Reported measurements

[lab-measured] Pb (for Pt, 490 to 593 K): diffusion prefactor D0 = 0.011 cm²/s